Reported measurements

As measured, B4C (300 K) is found to have a shear modulus of 182 GPa. U (300 K) was studied experimentally, and its shear modulus equals 72 GPa.